CaF2 (893 to 1253 K) | experimental | activation energy of ionic conduction 2.13 eV
Li9.54Si1.74P1.44S11.7Cl0.3 (for Li) | experimental | activation energy of ionic conduction 0.23 eV